Measured properties

[measured] CdTe (effective diffusion coefficient, for In): diffusion prefactor D0 = 0.00033 cm²/s
[measured] Pb (polycrystal, for Ni, 432 to 523 K): diffusion prefactor D0 = 0.011 cm²/s
[measured] ZnFe2O4 (spinel, for Fe): diffusion prefactor D0 = 850 cm²/s
[measured] Ti (α, dilute, for N): diffusion prefactor D0 = 0.012 cm²/s
[measured] Ag (fcc, low-temperature part of curved Arrhenius plot, for Ag, 594 to 994 K): diffusion prefactor D0 = 0.046 cm²/s
[measured] Ti (β, for Ti, 1173 to 1813 K): diffusion prefactor D0 = 0.000358 cm²/s
[measured] Tl (hcp, for Tl, along c): diffusion prefactor D0 = 0.4 cm²/s
[measured] Ni (for Ni, 748 to 923 K): diffusion prefactor D0 = 1.9 cm²/s
[measured] CsBr (CsCl structure, intrinsic region, for Cs): diffusion prefactor D0 = 15 cm²/s
[measured] Si (for Ga, 1378 to 1633 K): diffusion prefactor D0 = 3.6 cm²/s
[measured] Si (for Al, 1400 to 1700 K): diffusion prefactor D0 = 4.8 cm²/s
[measured] Pd (Einstein coefficient in beta hydride phase, extrapolated to zero hydrogen content and pressure, for H, 208 to 338 K): diffusion prefactor D0 = 0.0113 cm²/s
[measured] Fe (Fm-3m, γ, extrapolated to zero carbon concentration, for C): diffusion prefactor D0 = 0.234 cm²/s
[measured] Fe0.82V0.18 (polycrystal, for V, 1153 to 1473 K): diffusion prefactor D0 = 3.9 cm²/s
[measured] TiO2 (P42/mnm, rutile, 3He, for He, in the basal plane): diffusion prefactor D0 = 2.26e-06 cm²/s
[measured] Si (intrinsic diffusion, average of several experimental sources, for B): diffusion prefactor D0 = 2.64 cm²/s